According to lab measurements, (MnO)13(MgO)44(Fe2O3)43 (nominal oxide composition, 300 K) has a saturation magnetisation of 0.103 T.
In the laboratory, Mn0.5Zn0.5Fe2O4 (saturation 4piMs of ferrite sample) shows a saturation magnetisation of 0.15 T.
In the laboratory, Mg0.25Cu0.75Fe2O4 shows a saturation magnetisation of 0.177 T.
According to lab measurements, Y0.9Gd1.2Tm0.9Fe4.6Al0.1Ga0.3O12 (film, garnet, LPE film on {111} garnet substrate, 298 K) has a saturation magnetisation of 0.0249 T.